Values from experiment

formula	unit cell (lab-measured)
Mg4Fe(OH)10Cl(H2O)3 (R-3m, iowaite)	a = 3.12 Å, c = 24.11 Å
BaSe (Fm-3m, rock salt)	a = 6.59 Å
K2LiPdF6 (I4/mmm, tetragonal, low-temperature form, below 200 K; F-centred cell)	a = 8.02 Å, c = 8.23 Å
Fe3O4 (Fd-3m, magnetite, as-grown, vacancy concentration 2.6e20 cm-3)	a = 8.4 Å
V7O13 (triclinic, P-1 cell, 298 K)	a = 5.44 Å, b = 7 Å, c = 35.52 Å
HfN (cubic)	a = 4.53 Å
LaMn0.5Ru0.5O3 (perovskite, pseudocubic subcell, cube root of volume per formula unit)	a = 3.92 Å
OsAs2 (loellingite)	b = 6.19 Å
Be2C (Fm-3m, antifluorite)	a = 4.34 Å
Co2P4O12 (Cu2P4O12 type cyclotetraphosphate)	a = 11.81 Å, b = 8.31 Å
Dy (hexagonal)	a = 3.59 Å, c = 5.65 Å
Yb (Im-3m, bcc (W type), phase stable above 795 C)	a = 4.44 Å
LaO(OH) (monoclinic)	a = 6.38 Å, b = 3.93 Å, c = 4.42 Å
Cu3P6O18(H2O)14	a = 10.94 Å, b = 7.54 Å, c = 8.97 Å
Nb (Im-3m, bcc, 273 K)	a = 3.3 Å
FeI2 (P-3m1, CdI2 type (C6))	a = 4.05 Å, c = 6.76 Å